Reported measurements

Task: give the experimental result for Ag2S (α).
Answer: melting point 835 °C

Q: What melting point has been measured for PtTe2?
A: 1250 °C.

Task: give the experimental result for ZrC (film, fcc).
Answer: melting point 3530 °C

Task: give the experimental result for LiOH (tetragonal).
Answer: melting point 471 °C